## CdSb (Pbca, for Cd-Cd)
Lab-measured results
bond length: 2.99 Å

## KH3(SeO4)2 (H2SeO4 group, O acting as H-bond acceptor, for Se-O)
Lab-measured results
bond length: 1.614 Å

## Al2Si2O5(OH)4 (Cc, nacrite, mean over tetrahedral site T1, for Si-O)
Lab-measured results
bond length: 1.617 Å

## NaB3O5 (β, 6-coordinate Na site, for Na-O)
Lab-measured results
bond length: 2.56 Å

## Pd (for Pd-Pd, 298 K)
Lab-measured results
bond length: 2.751 Å

## CrS (mS8, shortest Cr-S distance, distorted octahedron, for Cr-S)
Lab-measured results
bond length: 2.43 Å

## CrSb2 (Pnnm, marcasite type, Sb pair, for Sb-Sb)
Lab-measured results
bond length: 2.85 Å

## Fe4N (γ' antiperovskite, from lattice constant, for Fe-Fe)
Lab-measured results
bond length: 2.68 Å